Reported measurements

Q: What diffusion prefactor D0 has been measured for NbC (for C, 1973 to 2473 K)?
A: 7.6 cm²/s.